Experiments find that Pb(Zn0.3333Nb0.6667)0.94Ti0.06O3 has a piezoelectric coefficient d31 of -1400 pC/N. Experiment gives BaTiO3 (single domain, converse effect from lattice strain) a piezoelectric coefficient d31 of -82 pC/N. Experiment gives PbMg0.2233Nb0.4467Ti0.33O3 (poled along [001], 298 K) a piezoelectric coefficient d31 of -1330 pC/N. Experiments find that Bi2WO6 (mono-domain, Z = a (polar), X = b, 298 K) has a piezoelectric coefficient d31 of -17 pC/N.